Laboratory data

FeCr2S4 (Fd-3m, powder, daubreelite, tetrahedral site, for Fe-S) | experimental | bond length 2.322 Å
CaCo2P2 (I4/mmm, ThCr2Si2 type, for Ca-P) | experimental | bond length 2.99 Å
LiNbO3 (R3c, shorter of two Li-O distances, for Li-O) | experimental | bond length 2.068 Å
CoSiO3 (orthopyroxene, mean of tetrahedron, site SiA, for Si-O) | experimental | bond length 1.625 Å
CaAl2Si2O8 (P-1, anorthite, mean of T2mzi site, for Al-O) | experimental | bond length 1.752 Å
Co(NH3)6Cl3 (for Co-N) | experimental | bond length 1.963 Å
(NH4)2Cu(SO4)2(H2O)6 (water H2O(8), first H, riding-motion corrected, for O-H) | experimental | bond length 0.993 Å
Mn2O3 (Mn2O3 type, for Mn-O) | experimental | bond length 2.02 Å